By experiment, one obtains for KAlSi3O8 (microcline, 298 K) an elastic constant C25 of -12 GPa. By experiment, one obtains for CaSO4(H2O)2 (gypsum, 298 K) an elastic constant C25 of 6.9 GPa. By experiment, one obtains for FeSO4(H2O)7 (monoclinic, 298 K) an elastic constant C25 of -1.9 GPa.